{"formula": "Ru (P63/mmc, A3)", "source": "experimental", "resistivity [μΩ cm]": 6.7}
{"formula": "Fe8Ni70Mo4B17Si (amorphous, melt-spun ribbon)", "source": "experimental", "resistivity [μΩ cm]": 170}
{"formula": "YBa2Cu3O6.9 (normal state, Tc 89.7 K, in the basal plane, 100 K)", "source": "experimental", "resistivity [μΩ cm]": 140}
{"formula": "Ce (ideal, residual resistivity subtracted, 295 K)", "source": "experimental", "resistivity [μΩ cm]": 81}
{"formula": "NbGe2 (hexagonal)", "source": "experimental", "resistivity [μΩ cm]": 67}
{"formula": "Gd (P63/mmc, hcp)", "source": "experimental", "resistivity [μΩ cm]": 120}
{"formula": "Fe0.0524Ni0.9476 (273 K)", "source": "experimental", "resistivity [μΩ cm]": 9.7}
{"formula": "Zn (bulk metal, 293 K)", "source": "experimental", "resistivity [μΩ cm]": 5.8}
{"formula": "PrSi (293 K)", "source": "experimental", "resistivity [μΩ cm]": 102}
{"formula": "Ni0.777Fe0.223 (78.5% Ni, air quenched from 1110 F)", "source": "experimental", "resistivity [μΩ cm]": 16}
{"formula": "Ta", "source": "experimental", "resistivity [μΩ cm]": 15}
{"formula": "CrO2 (film, film on single-crystal oxide substrate, approximate value, 298 K)", "source": "experimental", "resistivity [μΩ cm]": 480}
{"formula": "Fe (pure)", "source": "experimental", "resistivity [μΩ cm]": 9.6}
{"formula": "Nb4AlC3 (273 K)", "source": "experimental", "resistivity [μΩ cm]": 44}
{"formula": "Cu0.581Ni0.419 (constantan, nominal 60/40 wt%, 293 K)", "source": "experimental", "resistivity [μΩ cm]": 44}
{"formula": "Ag0.9Al0.1 (annealed, 298 K)", "source": "experimental", "resistivity [μΩ cm]": 17}
{"formula": "C16FeCl3 (conductivity, stage 2, in the basal plane, 300 K)", "source": "experimental", "resistivity [μΩ cm]": 4}
{"formula": "Al (technically pure, 293 K)", "source": "experimental", "resistivity [μΩ cm]": 2.9}
{"formula": "Pd0.827Cr0.173 (electrical conductivity, 1273 K)", "source": "experimental", "resistivity [μΩ cm]": 111}
{"formula": "Mo (conductivity)", "source": "experimental", "resistivity [μΩ cm]": 5}
{"formula": "ThN (high-density zone-melted, interpolated between measurements, 200 K)", "source": "experimental", "resistivity [μΩ cm]": 10}
{"formula": "Ag (polycrystal, 573.2 K)", "source": "experimental", "resistivity [μΩ cm]": 3.3}
{"formula": "Ru (293 K)", "source": "experimental", "resistivity [μΩ cm]": 7.4}
{"formula": "Nb (873 K)", "source": "experimental", "resistivity [μΩ cm]": 39}
{"formula": "Cu0.70Ni0.30 (293 K)", "source": "experimental", "resistivity [μΩ cm]": 36}
{"formula": "Na (bulk metal, 273 K)", "source": "experimental", "resistivity [μΩ cm]": 4.3}
{"formula": "Al (100 K)", "source": "experimental", "resistivity [μΩ cm]": 0.47}
{"formula": "Ni (300 K)", "source": "experimental", "resistivity [μΩ cm]": 6.9}
{"formula": "YbNi4P2 (Bridgman-grown, Kondo lattice, in the basal plane, 300 K)", "source": "experimental", "resistivity [μΩ cm]": 160}
{"formula": "Fe (pure, 293 K)", "source": "experimental", "resistivity [μΩ cm]": 9.7}
{"formula": "V2AsC (300 K)", "source": "experimental", "resistivity [μΩ cm]": 130}
{"formula": "Fe (electrical conductivity, 298 K)", "source": "experimental", "resistivity [μΩ cm]": 10}